compound	ordered moment (measured) [μB]
KFeS2 (for Fe, 77 K)	2.4
TbCo3B2 (for Tb, 1.5 K)	5.2
PrCo2Si2 (I4/mmm, body-centered tetragonal, for Pr, along c, 4.2 K)	3.2
MnCoSi (Pnma, TiNiSi type, for Co)	0.9
Y2Fe14B (P42/mnm, 16k1 site, for Fe, 20 K)	2.6
TbCuGe2 (Cmcm, CeNiSi2 type, for Tb)	8.8
UGa3 (Pm-3m, Cu3Au type, for U, 4.2 K)	0.72
YBa2Cu3O6 (for Cu)	0.66
Nd2Fe17N2.4 (6c site, for Fe, 295 K)	1.9
Fe3O4 (A site, for Fe)	3.8
HoMn2 (Fd-3m, C15, for Ho, 4 K)	8.1
CoPt (P4/mmm, CuAuI type, ordered, for Pt)	0.25
HoCrO3 (Pnma, ferromagnetic component only, for Ho, 4.2 K)	3.4
CeAu2Ge2 (for Ce, along c)	1.9
CoPd (for Co)	2
Mn3Pt (Cu3Au type, low-temperature triangular D-phase, at the 400 K transition, for Mn)	2.2
Y2Co14B (Co site with 9Co, 2Y, 2B neighbours, for Co)	0.66
FePd (Fm-3m, disordered fcc, atomically disordered, for Fe)	2.9
MnCoSi (Pnma, TiNiSi type, approximate, for Co)	0.6
Mn2Sb (Cu2Sb type, Mn II site, antiparallel to Mn I, for Mn)	3.9
CeTiO3 (Pnma, orthorhombic perovskite, below 80 K, FxCy configuration, for Ce)	1.4
Ce2Fe14BH3.7 (P42/mnm, 16k2 site, for Fe, 30 K)	2.1
UN (antiferromagnetic sublattice moment, for U)	0.75
TbO2 (Fm-3m, for Tb)	6.2
UOS (for U)	1.9
CeCu2Si2 (I4/mmm, ThCr2Si2 type, incommensurate spin-density-wave order, for Ce)	0.1
BiFeO3 (perovskite, for Fe)	4
NpFe2 (polycrystal, Laves phase, for Np, 5 K)	1
Na2NiFeF7 (weberite, for Ni)	2.2
UCu5 (F-43m, AuBe5 type, for U)	1.6
La2CoO4 (same in both magnetic phases, not corrected for zero-point reduction, for Co)	2.9
Th2Fe17N2.4 (9d site, for Fe, 85 K)	2.7